## Ga2Te3 (298 K)
Measured results
heat capacity: 129.58 J/(mol K)

## KF(H2O)4 (solid)
Measured results
heat capacity: 239 J/(mol K)

## Co2Sn (298 K)
Measured results
heat capacity: 78.9 J/(mol K)

## Sb (298.15 K)
Measured results
heat capacity: 25.48 J/(mol K)